Q: What magnetic order has been measured for Fe1.5Ti0.5O3 (R-3, cation-ordered)?
A: ferrimagnetic.

Task: give the experimental result for FePSe3.
Answer: magnetic order antiferromagnetic